Q: What Debye temperature has been measured for AgCl (Fm-3m, rock salt, Hill average of single-crystal elastic constants, elastic, 295 K)?
A: 145.3 K.

Task: give the experimental result for SnO2 (P42/mnm, rutile).
Answer: Debye temperature 563 K

Task: give the experimental result for Cu (from Debye-type fit to thermal expansion).
Answer: Debye temperature 325 K

Task: give the experimental result for (La0.925Ca0.075)2CuO4 (calorimetric).
Answer: Debye temperature 385 K